Researchers measured Al (single-crystal modulus for specimen axis along the given direction, along [100]) and found that its shear modulus is 28.44 GPa.

When Ni (electroformed) is measured, the shear modulus is 76 GPa.

Researchers measured ZnO (polycrystal, hexagonal, isotropic average from single-crystal data, 293 K) and found that its shear modulus is 45 GPa.

When GdAlO3 (perovskite, isotropic aggregate) is measured, the shear modulus is 120 GPa.

Researchers measured SrF2 (Hill average of single-crystal elastic constants, 300 K) and found that its shear modulus is 34.6 GPa.

When Al4.54Si1.46O9.73 (Pbam, ceramic, mullite, 1.6% porosity) is measured, the shear modulus is 86.55 GPa.

When Sb (wire) is measured, the shear modulus is 19.719 GPa.

Researchers measured Sc and found that its shear modulus is 31.3 GPa.

Researchers measured Mg (polycrystal) and found that its shear modulus is 16.67 GPa.

When Ti2AlC (211 MAX phase) is measured, the shear modulus is 118 GPa.

When HfB2 (hexagonal, average shear modulus) is measured, the shear modulus is 236 GPa.

When Mg1.82Fe0.18SiO4 (Fd-3m, ringwoodite (γ), isotropic aggregate average) is measured, the shear modulus is 119 GPa.

When CaO (Fm-3m, rock salt, Hill average of single-crystal constants, 298 K) is measured, the shear modulus is 81.12 GPa.

Researchers measured Mg10Si3O14(OH)4 (superhydrous B, Hill average of single-crystal elastic constants) and found that its shear modulus is 96.99 GPa.